Values from experiment

[measured] Te (298 K): band gap = 0.33 eV
[measured] ZnFe2O4 (spinel): band gap = 1.92 eV
[measured] Si (Ia-3, BC8, direct): band gap = 0.03 eV
[measured] CdGa2S4 (indirect; nature of gap disputed, absorption, 298 K): band gap = 3.05 eV
[measured] ZnO (bulk literature value): band gap = 3.37 eV
[measured] GdAlO3 (film, hexagonal, internal photoemission): band gap = 5.7 eV
[measured] CuAlS2 (A exciton series limit, low temperature, exciton reflectivity): band gap = 3.58 eV
[measured] Si (amorphous, film): band gap = 1.7 eV
[measured] NaBr (approximate value): band gap = 7.5 eV
[measured] (In0.42Ga0.58)2O3 (film): band gap = 4.35 eV
[measured] Cd0.9Zn0.1Te (300 K): band gap = 1.6 eV
[measured] CuNbO3 (monoclinic): band gap = 2.0 eV
[measured] NaBr: band gap = 7.5 eV
[measured] KGaGe1.37Sn0.63S6 (tetragonal): band gap = 3.5 eV
[measured] Bi2Te3 (298 K): band gap = 0.14 eV
[measured] CuInS2 (tetragonal, direct): band gap = 1.5 eV
[measured] SiO2 (amorphous, film, thermally grown oxide on Si, approximate value, O1s photoelectron energy loss): band gap = 8.9 eV
[measured] MgO (direct, optical): band gap = 7.7 eV
[measured] In2Se3 (film, 298 K): band gap = 1.39 eV
[measured] InSb (F-43m, zincblende, low (cryogenic) temperature): band gap = 0.24 eV
[measured] PbGd2Te4: band gap = 0.46 eV
[measured] GaAs0.55P0.45 (at direct-indirect crossover composition, 298 K): band gap = 2.0 eV
[measured] Bi2O3 (γ, indirect): band gap = 2.68 eV
[measured] Si (amorphous, film, solar-cell amorphous silicon): band gap = 1.8 eV